Laboratory data

Si (donor, for Tm) by measurement -> defect level below the conduction band 0.29 eV